Experimental results

formula & method & refractive index \\
\hline
CaWO4 (scheelite, red light, in the basal plane) & experiment & 1.918 \\
Ca2AlFeO5 (at 671 nm, brownmillerite, lithium light, greatest principal value) & experiment & 2.04 \\
Tl3AsSe3 (at 2056 nm, in the basal plane, 300 K) & experiment & 3.419 \\
Mg5Fe2Si8O22F2 (at 589 nm, least principal value) & experiment & 1.604 \\
C (Fd-3m, at 436 nm, diamond) & experiment & 2.4499 \\
Pr2(MoO4)3 (at 589 nm, in the basal plane) & experiment & 2.01 \\
BaMg(CO3)2 (R32, powder, at 589 nm, norsethite, along c) & experiment & 1.517 \\
Mg3Si2O5(OH)4 (at 589 nm, antigorite, middle principal value) & experiment & 1.55 \\
InAs (at 282 nm, 300 K) & experiment & 3.8 \\
LiAlSi4O10 (at 589 nm, petalite) & experiment & 1.51 \\
B2O3 (amorphous, at 589 nm, glass, 0.01 mol% Na2O) & experiment & 1.4654 \\
LiSiLaO4 (at 589 nm, along c) & experiment & 1.843 \\
BeAl2O4 (at 589 nm, chrysoberyl, natural gem, middle principal value) & experiment & 1.747 \\
Ge (amorphous, film, at 12400 nm, sputtered at 300 K) & experiment & 4.33 \\
ZnS (F-43m, at 2400 nm, β, 298 K) & experiment & 2.2604 \\
KCa4(Si4O10)2F(H2O)8 (at 589 nm, apophyllite, in the basal plane) & experiment & 1.54 \\
ZnS (F-43m, at 589 nm, sphalerite) & experiment & 2.35 \\
Fe2Al2(UO2)2(PO4)4(SO4)(OH)2(H2O)18 (at 589 nm, coconinoite, greatest principal value) & experiment & 1.59 \\
ZnO (at 632.8 nm, along c) & experiment & 2.015 \\
CuAl6(PO4)4(OH)8(H2O)4 (at 589 nm, turquoise, single value listed) & experiment & 1.62 \\
NaAl3(PO4)2(OH)4 (P21/c, at 589 nm, brazilianite, least principal value) & experiment & 1.602 \\
As2S3 (at 671 nm, orpiment, Li light, least principal value) & experiment & 2.4 \\
GaAs (amorphous, film, at 12398 nm, sputtered, fully annealed) & experiment & 3.6 \\
Ag (film, at 750 nm, chemically deposited, 298 K) & experiment & 0.17 \\